Chromium monotelluride is metallic, so its gap is 0 eV. The accepted value for the gap of chromic oxide is 3.4 eV.